| composition | refractive index, measured |
|---|---|
| Ag2SO4 (at 589 nm, least principal value, 298 K) | 1.8 |
| LiNbO3 (at 632.8 nm, along c) | 2.2 |
| ZnS (film, optical coating) | 2.2 |
| NH4F (at 589 nm, solid) | 1.3 |
| Mn3Al2(SiO4)3 (Ia-3d, at 589 nm, spessartine garnet, end-member value) | 1.8 |
| LiTaO3 (at 500 nm, along c) | 2.2 |
| CdS (at 225.4 nm, uniaxial (hexagonal) crystal, along c) | 2.3 |
| Na2(UO2)2(PO4)2(H2O)8 (P4/nmm, at 589 nm, sodium autunite, in the basal plane) | 1.6 |
| Na2HAsO4(H2O)12 (at 589 nm, monoclinic, least principal value) | 1.4 |
| CsAl(SO4)2(H2O)12 (at 589 nm) | 1.5 |
| Al2Si4O10(OH)2 (at 589 nm, pyrophyllite, middle principal value) | 1.6 |
| EuSe (infrared) | 2.4 |
| H2O (at 660 nm, ice) | 1.3 |
| ZnO | 1.9 |
| CoSO4(H2O)7 (at 589 nm, bieberite, middle principal value) | 1.5 |
| Pb9Ca5MnSi9O33 (P3, at 589 nm, ganomalite, in the basal plane) | 1.9 |